V3Ge2
Energy gap: 0 eV

Cu2BaGeSe4
Energy gap: 1.88 eV